Experimental results

formula & method & refractive index \\
\hline
Ca5CO3(SiO4)2 (at 589 nm, α, orthorhombic, greatest principal value) & experiment & 1.68 \\
CaAl2O4(H2O)6 (at 589 nm, in the basal plane) & experiment & 1.489 \\
LiYF4 (in the basal plane) & experiment & 1.45 \\
SbI3 (at 670.8 nm, in the basal plane, 298 K) & experiment & 2.78 \\